Experimental results

Fe (Im-3m, bcc, saturation induction, typical value) was studied experimentally, and its saturation magnetisation equals 2.2 T.

As measured, Fe80P16C3B (amorphous, saturation induction) is found to have a saturation magnetisation of 1.49 T.

In0.93Mn0.07As (film, approximate, 9 nm p-type layer on AlSb, 2 K) was studied experimentally, and its saturation magnetisation equals 0.04 T.

As measured, Fe87.1Ga3.8Al9.1 (slow cooled from 1000 C) is found to have a saturation magnetisation of 1.8 T.

As measured, CuFe2O4 (Fd-3m, spinel, 0 K) is found to have a saturation magnetisation of 0.201 T.

As measured, Sm0.6Er0.4FeO3 (weak ferromagnetism of canted antiferromagnet) is found to have a saturation magnetisation of 0.0083 T.

Fe2O3 (γ, 298 K) was studied experimentally, and its saturation magnetisation equals 0.52 T.

NdFe11Ti (tetragonal) was studied experimentally, and its saturation magnetisation equals 1.35 T.

Fe2O3 (R-3c, hematite, weak ferromagnetism from spin canting, approximate, 298 K) was studied experimentally, and its saturation magnetisation equals 0.00314 T.

CoPt (P4/mmm, L1_0) was studied experimentally, and its saturation magnetisation equals 1.02 T.

SrZn2Fe16O27 (W-type hexaferrite, 300 K) was studied experimentally, and its saturation magnetisation equals 0.539 T.

Fe0.562Ni0.438 (45 wt% Ni, saturation flux density) was studied experimentally, and its saturation magnetisation equals 1.6 T.

Fe85B10Zr5 (amorphous) was studied experimentally, and its saturation magnetisation equals 1.04 T.

Ni (polycrystal, saturation induction Bs) was studied experimentally, and its saturation magnetisation equals 0.61 T.

As measured, Ni (Fm-3m, fcc, spontaneous magnetisation, low temperature) is found to have a saturation magnetisation of 0.641 T.

Fe (bcc, saturation induction) was studied experimentally, and its saturation magnetisation equals 2.2 T.

(Ni0.8Fe0.2)0.98Ho0.02 (film, 30 nm sputtered film on glass, Ta cap) was studied experimentally, and its saturation magnetisation equals 0.944 T.

As measured, MnBi (hexagonal, 298 K) is found to have a saturation magnetisation of 0.73 T.

Fe (saturation, from moment per atom and density) was studied experimentally, and its saturation magnetisation equals 2.193 T.

As measured, Ni (soft wire) is found to have a saturation magnetisation of 0.588 T.

As measured, Co2Cr0.6Fe0.4Al (Pm-3m, film, B2, 298 K) is found to have a saturation magnetisation of 0.653 T.

As measured, Mn0.4Zn0.6Fe2O4 (film, 2 um polycrystalline film on Si, as deposited at 650 C) is found to have a saturation magnetisation of 0.41 T.

Eu3Fe5O12 (Ia-3d, garnet, 300 K) was studied experimentally, and its saturation magnetisation equals 0.11 T.

Fe2B (tetragonal, 293 K) was studied experimentally, and its saturation magnetisation equals 1.596 T.

As measured, Ni0.4Zn0.6Mn0.02Fe1.9O4 (saturation 4piMs of ferrite sample) is found to have a saturation magnetisation of 0.385 T.

Ba2Zn2Fe12O22 (Y-type planar hexaferrite, 298 K) was studied experimentally, and its saturation magnetisation equals 0.285 T.

As measured, Fe0.942Si0.058 (3 wt% Si, 298 K) is found to have a saturation magnetisation of 2 T.

CoFe2O4 (Fd-3m, spinel, 4piMs, bulk value) was studied experimentally, and its saturation magnetisation equals 0.53 T.

As measured, Fe0.513Co0.487 (50 wt% Co, 298 K) is found to have a saturation magnetisation of 2.4 T.

Fe (saturation polarisation) was studied experimentally, and its saturation magnetisation equals 2.18 T.

Mn0.61Zn0.35Fe2.04O4 (Fd-3m, spinel, 300 K) was studied experimentally, and its saturation magnetisation equals 0.4 T.

As measured, Ni (approximate value, foil before hydrogen charging) is found to have a saturation magnetisation of 0.578 T.